Energy gap
- Y₂InSbO₇: 2.62 eV
- ZrV₂O₇: 2.05 eV
- In₂Ge₂O₇: 4.43 eV
- TeO₂: 3.8 eV